Values from experiment

When SiO (film, 298 K) is measured, the thermal conductivity is 1.5 W/(m K).
Researchers measured ThO2 (cubic) and found that its thermal conductivity is 11 W/(m K).
Researchers measured MgF2 (P42/mnm, rutile, along c, 300 K) and found that its thermal conductivity is 21 W/(m K).
When Ti0.95Ta0.05S2 (polycrystal, lattice part, in-plane direction of sintered sample, in the basal plane, 700 K) is measured, the thermal conductivity is 1.05 W/(m K).
Researchers measured P (polycrystal, black, 150 K) and found that its thermal conductivity is 23 W/(m K).
Researchers measured H2 (solid, parahydrogen, at triple point, 13.803 K) and found that its thermal conductivity is 0.9 W/(m K).
Researchers measured LaSc3(BO3)4 (along z) and found that its thermal conductivity is 2.8 W/(m K).
When C (Fd-3m, diamond, type IIa, insulator, 100 K) is measured, the thermal conductivity is 10000 W/(m K).
Researchers measured BeO (ceramic, 1973 K) and found that its thermal conductivity is 15 W/(m K).
When Ag (99.9% pure, 103 K) is measured, the thermal conductivity is 417 W/(m K).
Researchers measured Pb (approximate value) and found that its thermal conductivity is 36 W/(m K).
When Ru (77 K) is measured, the thermal conductivity is 190 W/(m K).
Researchers measured Ti (>99% pure) and found that its thermal conductivity is 17 W/(m K).
Researchers measured W (bcc, 298 K) and found that its thermal conductivity is 160 W/(m K).
Researchers measured TaBe12 (1755 K) and found that its thermal conductivity is 37.5 W/(m K).
When AlN (ceramic, sintered with 0.5% CaO-SiO2-based additive, 3.25 g/cm3) is measured, the thermal conductivity is 60 W/(m K).
When Lu3Al5O12 (151 K) is measured, the thermal conductivity is 16.5 W/(m K).
Researchers measured Nb4AlC3 (ceramic, hot pressed, 298 K) and found that its thermal conductivity is 13.5 W/(m K).
When Gd3Sc2Ga3O12 (Ia-3d, garnet, Cr and Nd co-doped) is measured, the thermal conductivity is 6 W/(m K).
Researchers measured TaB2 (473 K) and found that its thermal conductivity is 14 W/(m K).
Researchers measured Fe (173 K) and found that its thermal conductivity is 86.5 W/(m K).
Researchers measured Ba8Ga16Ge30 (clathrate, 900 K) and found that its thermal conductivity is 1.25 W/(m K).
Researchers measured Ir (100 K) and found that its thermal conductivity is 172 W/(m K).
When Fe is measured, the thermal conductivity is 68.2 W/(m K).
Researchers measured Ni (bulk, 300 K) and found that its thermal conductivity is 90.5 W/(m K).
Researchers measured Co (194 K) and found that its thermal conductivity is 130 W/(m K).
Researchers measured Al2O3 (ceramic, 99.8% alumina, commercial grade, 1073 K) and found that its thermal conductivity is 6.28 W/(m K).
Researchers measured Cd (hexagonal) and found that its thermal conductivity is 97 W/(m K).
When Na0.99Ca0.01Al1.01Si2.99O8 (polycrystal, plagioclase (albite), average over crystal orientations, 298 K) is measured, the thermal conductivity is 2.31 W/(m K).
Researchers measured C (Fd-3m, diamond, type IIa, 200 K) and found that its thermal conductivity is 4500 W/(m K).
Researchers measured LaRh0.7Ni0.3O3 (polycrystal, GdFeO3 type, trace NiO impurity, 300 K) and found that its thermal conductivity is 2 W/(m K).
Researchers measured Nd2Zr2O7 (Fd-3m, ceramic, pyrochlore, 973 K) and found that its thermal conductivity is 1.6 W/(m K).